Some typical values of the forbidden gap are 0 eV for RhY3 and 0 eV for Y2Fe14B.